Measured properties

composition & method & refractive index \\
\hline
SrS (Fm-3m, rock salt) & experiment & 2.11 \\
KClO3 (at 589 nm, monoclinic, least principal value) & experiment & 1.415 \\